compound & method & pressure slope of the gap [meV/GPa] \\
\hline
EuTe (Fm-3m, optical absorption) & experiment & -120 \\